Measured properties

Q: What diffusion prefactor D0 has been measured for Ti (P63/mmc, α, hexagonal close-packed, ultra-pure, for Al, in the basal plane, 935 to 1140 K)?
A: 66 cm²/s.

Task: give the experimental result for Nb (for Ta, 1151 to 2668 K).
Answer: diffusion prefactor D0 1 cm²/s

Task: give the experimental result for Ni (low-temperature regime, from jump frequencies in dilute Ni alloys, for T, 125 to 160 K).
Answer: diffusion prefactor D0 0.0017 cm²/s

Task: give the experimental result for V (Im-3m, bcc, for O).
Answer: diffusion prefactor D0 0.013 cm²/s

Q: What diffusion prefactor D0 has been measured for SiO2 (amorphous, for S)?
A: 6e-05 cm²/s.

Task: give the experimental result for ZrC0.97 (for C, 2500 to 3100 K).
Answer: diffusion prefactor D0 14.1 cm²/s

Q: What diffusion prefactor D0 has been measured for Sn (tetragonal, for Au, along c)?
A: 0.0058 cm²/s.

Q: What diffusion prefactor D0 has been measured for Fe0.92Si0.08 (α, chemical diffusion, for Si, 1073 to 1673 K)?
A: 35 cm²/s.

Task: give the experimental result for MgO (Fm-3m, rock salt, for O).
Answer: diffusion prefactor D0 4.3e-05 cm²/s

Task: give the experimental result for Pd (fcc, for Pd, 1323 to 1773 K).
Answer: diffusion prefactor D0 0.205 cm²/s

Task: give the experimental result for Pb (fcc, for Pb).
Answer: diffusion prefactor D0 1.37 cm²/s

Task: give the experimental result for W (Im-3m, bcc, for W).
Answer: diffusion prefactor D0 0.08 cm²/s

Task: give the experimental result for Si (interstitial solute, for He).
Answer: diffusion prefactor D0 0.00051 cm²/s

Task: give the experimental result for Au (for Au, 903 to 1283 K).
Answer: diffusion prefactor D0 0.09 cm²/s

Q: What diffusion prefactor D0 has been measured for Nb (for N)?
A: 0.0086 cm²/s.

Q: What diffusion prefactor D0 has been measured for Nb (polycrystal, for U, 1773 to 2273 K)?
A: 0.0089 cm²/s.

Q: What diffusion prefactor D0 has been measured for Al (self-diffusion, for Al)?
A: 0.035 cm²/s.

Task: give the experimental result for Ag2S (β (monoclinic, low-temperature), for S).
Answer: diffusion prefactor D0 0.24 cm²/s

Q: What diffusion prefactor D0 has been measured for Ni (for He)?
A: 0.0063 cm²/s.

Task: give the experimental result for Mg (hcp, self-diffusion, first of two listed values, pairs with 1.4 eV, for Mg).
Answer: diffusion prefactor D0 1 cm²/s

Task: give the experimental result for SiO2 (amorphous, film, implanted, O2 ambient, As below 5e20 cm-3, for As).
Answer: diffusion prefactor D0 0.037 cm²/s

Task: give the experimental result for Pb (self-diffusion, for Pb).
Answer: diffusion prefactor D0 1.37 cm²/s

Q: What diffusion prefactor D0 has been measured for Ti (dilute, for U, 1188 to 1473 K)?
A: 0.00049 cm²/s.

Task: give the experimental result for Ni (for C, 998 to 1293 K).
Answer: diffusion prefactor D0 2.48 cm²/s